In the laboratory, NaCl (Fm-3m, rock salt, Hill average of measured single-crystal constants, elastic, 300 K) shows a Debye temperature of 306 K.
According to lab measurements, LiNbO3 (Hill average from single-crystal elastic constants, elastic, 298 K) has a Debye temperature of 572 K.
In the laboratory, MgCNi3 (Pm-3m, cubic anti-perovskite) shows a Debye temperature of 287 K.
According to lab measurements, NH4Al(SO4)2(H2O)12 (Hill average, from room-temperature elastic constants, elastic, 298 K) has a Debye temperature of 349 K.
In the laboratory, Fe (Debye fit to specific heat over the temperature range, calorimetric, 32 to 95 K) shows a Debye temperature of 453 K.
In the laboratory, Mo (enriched isotope Mo-92, calorimetric) shows a Debye temperature of 458 K.
In the laboratory, La2S3 (Pnma, α) shows a Debye temperature of 317 K.
According to lab measurements, Cu (from the -2 moment of the phonon spectrum (Debye-Waller type)) has a Debye temperature of 314 K.
In the laboratory, Mg3Cd shows a Debye temperature of 290 K.
According to lab measurements, Cs (from heat capacity near T = half theta, calorimetric) has a Debye temperature of 45 K.
In the laboratory, Zn (low-temperature limit, calorimetric, 0 K) shows a Debye temperature of 310 K.
According to lab measurements, Ti0.2Ta0.8S2 (from T^3 term, counting one atom per mole, calorimetric) has a Debye temperature of 161 K.
According to lab measurements, MgO (from specific heat at T near half the Debye temperature, calorimetric) has a Debye temperature of 800 K.
According to lab measurements, Ho (hcp (α), 298 K) has a Debye temperature of 161 K.
In the laboratory, Kr (solid, from low-temperature heat capacity, calorimetric) shows a Debye temperature of 72 K.
In the laboratory, Cr shows a Debye temperature of 520 K.
In the laboratory, Zr shows a Debye temperature of 291 K.
According to lab measurements, Zr0.5Nb0.5 (bcc) has a Debye temperature of 238 K.
According to lab measurements, Ba24In12Ge88 (type-IX clathrate, diffraction) has a Debye temperature of 232 K.
According to lab measurements, Tl (Debye fit to specific heat over the temperature range, calorimetric, 23 to 301 K) has a Debye temperature of 96 K.
According to lab measurements, Te has a Debye temperature of 130 K.
In the laboratory, Ge (fit at T near theta/2, calorimetric) shows a Debye temperature of 370 K.
According to lab measurements, Nb0.3Mo0.7 (bcc) has a Debye temperature of 442 K.
In the laboratory, Sn (Fd-3m, α (diamond)) shows a Debye temperature of 240 K.
According to lab measurements, Lu2O3 (Ia-3, polycrystal, Mn2O3 type, 96% dense, elastic, 293 K) has a Debye temperature of 376 K.
In the laboratory, Hg (solid, Debye fit where heat capacity is half the Dulong-Petit value, calorimetric) shows a Debye temperature of 100 K.
According to lab measurements, C (Fd-3m, diamond, calorimetric) has a Debye temperature of 1940 K.
According to lab measurements, Ag (fcc, calorimetric, 0 K) has a Debye temperature of 228 K.
In the laboratory, La72Ga28 (amorphous, calorimetric) shows a Debye temperature of 118 K.
In the laboratory, W2B (calorimetric) shows a Debye temperature of 373 K.
In the laboratory, Re (from specific heat at T near half the Debye temperature, calorimetric) shows a Debye temperature of 300 K.
In the laboratory, IrSb3 (Im-3, skutterudite) shows a Debye temperature of 303 K.